{"formula": "Fe0.1Ni0.9 (K1, 473 K)", "source": "experimental", "magnetic anisotropy constant [MJ/m³]": -0.0002}
{"formula": "Zn0.30Fe2.70O4 (K1, 290 K)", "source": "experimental", "magnetic anisotropy constant [MJ/m³]": -0.005}
{"formula": "MnBi (hexagonal, 298 K)", "source": "experimental", "magnetic anisotropy constant [MJ/m³]": 0.9}
{"formula": "Eu1.0Tm2.0Fe5O12 (film, garnet, uniaxial anisotropy of bubble film)", "source": "experimental", "magnetic anisotropy constant [MJ/m³]": 0.012}
{"formula": "Mn0.45Zn0.55Fe2O4", "source": "experimental", "magnetic anisotropy constant [MJ/m³]": -0.00038}
{"formula": "BaFe12O19 (uniaxial, 298 K)", "source": "experimental", "magnetic anisotropy constant [MJ/m³]": 0.32}
{"formula": "Fe0.35Ni0.65 (K1, 573 K)", "source": "experimental", "magnetic anisotropy constant [MJ/m³]": 0.001}
{"formula": "Mg0.75Mn0.53Fe1.71O3.96 (Fd-3m, spinel, K1, 88 K)", "source": "experimental", "magnetic anisotropy constant [MJ/m³]": -0.026}
{"formula": "BaFe12O19 (M-type hexagonal ferrite, K1, c-axis anisotropy)", "source": "experimental", "magnetic anisotropy constant [MJ/m³]": 0.32}
{"formula": "MnFe2O4 (82 K)", "source": "experimental", "magnetic anisotropy constant [MJ/m³]": -0.0221}
{"formula": "Fe2O3 (powder, γ, acicular particles, 298 K)", "source": "experimental", "magnetic anisotropy constant [MJ/m³]": -0.00464}
{"formula": "Ni0.9872V0.0128 (K1, 77 K)", "source": "experimental", "magnetic anisotropy constant [MJ/m³]": -0.036}